Reported measurements

Zn(NO3)2(H2O)4 (P21/c, N(2)-O(6) in nitrate group, for N-O) | experimental | bond length 1.22 Å
Cs2I8 (shorter bond in I3- unit, for I-I) | experimental | bond length 2.85 Å
HfAl2 (P63/mmc, C14, for Hf-Al) | experimental | bond length 3.079 Å
PCl5 (CsCl-type, ionic [PCl4]+[PCl6]-, in octahedral PCl6- ions, for P-Cl) | experimental | bond length 2.08 Å